formula	density (experimental) [g/cm³]
Ca3Fe2(SiO4)3 (Ia-3d, andradite garnet, natural demantoid gem)	3.84
Sr(NO3)2 (cubic)	2.986
ZnTe (300 K)	5.51
Fe (electrolytic)	7.9
ZrO2 (monoclinic, 298 K)	5.89
Na4(UO2)(CO3)3 (čejkaite)	3.766
Ni9Sb2S8 (tucekite, tetragonal)	6.14
LaF3 (299 K)	5.941